GaSe (direct exciton at zone centre, 77 K) was studied experimentally, and its exciton binding energy equals 0.021 eV.